The energy gap of AgMg3 is 0 eV, as it is metallic. For AgY, the energy gap is zero.